Values from experiment

compound, source, thermal conductivity [W/(m K)]
Au (at STP), lab-measured, 315
"C (graphite, pyrolytic, along c, 600 K)", lab-measured, 2.7
"AlN (ceramic, Y2O3-doped sintered substrate, non-wetting second phase)", lab-measured, 182
"BN (ceramic, perpendicular to grain, 298 K)", lab-measured, 28.4
SiC, lab-measured, 390
"C (graphite, pyrolytic graphite, in the basal plane, 273.2 K)", lab-measured, 2130
"Al2O3 (ceramic, 99.5% pure, 298 K)", lab-measured, 35.6
Sb (298 K), lab-measured, 24.4
Sn (373 K), lab-measured, 62.8
Cu (99.99% pure bonding wire), lab-measured, 395
"Cu3VS4 (P-43m, sulvanite, lattice part, approximate, 650 K)", lab-measured, 1.6
"Au (nominal value, 300 K)", lab-measured, 320
"ZrSiO4 (I41/amd, zircon, natural mineral, along c, 366 K)", lab-measured, 4.05
"SiC (ceramic, hot pressed, approximate, 298 K)", lab-measured, 100
"SiO2 (amorphous, fused silica, 773 K)", lab-measured, 2.18
Ni (173 K), lab-measured, 103.9
"Ba8Ga16Sn30 (clathrate-VIII, n-type, 298 K)", lab-measured, 0.7
"BeO (ceramic, substrate ceramic, density 2.9 g/cm3)", lab-measured, 250
"BeO (ceramic, rough typical value)", lab-measured, 300
"GeS (approximate, 298 K)", lab-measured, 2
Cd (293 K), lab-measured, 96
W (300 K), lab-measured, 162
Be (473 K), lab-measured, 126
MnSi (1400 K), lab-measured, 15.2
Be (293 K), lab-measured, 180
Mo (573 K), lab-measured, 127
"Fe (δ, solid at melting point, 1811 K)", lab-measured, 33
"TiCoSb (half-Heusler, lattice part, electronic part subtracted by Wiedemann-Franz law, 300 K)", lab-measured, 8.07
"Cu2GeS3 (polycrystal, 298 K)", lab-measured, 0.77
"Y3Sc2Al3O12 (Ia-3d, garnet, undoped, 298 K)", lab-measured, 8.5
"Mg (P63/mmc, hcp, 273 to 373 K)", lab-measured, 157
"MgAl2O4 (unirradiated, density 3600 kg/m3)", lab-measured, 10.5